Reported measurements

Researchers measured Pb3Bi2S6 (xilingolite, monoclinic, natural mineral) and found that its unit cell is a = 13.65 Å.
When CuMnGaO4 (Fd-3m, spinel) is measured, the unit cell is a = 8.365 Å.
Researchers measured F2 (α-F2, monoclinic, solidified gas) and found that its unit cell is a = 5.5 Å, c = 7.28 Å.
When ZrO2 (monoclinic) is measured, the unit cell is b = 5.21 Å, c = 5.31 Å.